| compound | defect level below the conduction band [eV], experimental |
|---|---|
| CaAl4O7 (3+ ground state, optical photoionization threshold, for Ce) | 3.79 |
| Ge (donor, approximate value, for P) | 0.01 |
| Si (ion-implanted, for Ta) | 0.43 |
| Si (for Os) | 0.18 |
| GaP (deep donor, for O) | 0.9 |
| Si (donor, for N) | 0.045 |
| GaP (donor, for Li) | 0.061 |
| GaP (deep donor, O on P site, approximate, for O) | 0.9 |